Measured properties

Sr2SiO4 (298 K) by measurement -> heat capacity 32.09 cal/(mol K)
Y2(SO4)3(H2O)8 (mean over the temperature range, 273 to 319 K) by measurement -> heat capacity 137.7 cal/(mol K)
Mg (298.15 K) by measurement -> heat capacity 5.71 cal/(mol K)
PrO1.83 (298 K) by measurement -> heat capacity 15.436 cal/(mol K)
BeAl2O4 (mean over the range, 273 to 373 K) by measurement -> heat capacity 25.4 cal/(mol K)
WOCl4 (298 K) by measurement -> heat capacity 34.95 cal/(mol K)
Hf (298 K) by measurement -> heat capacity 6.24 cal/(mol K)
KI by measurement -> heat capacity 12.6 cal/(mol K)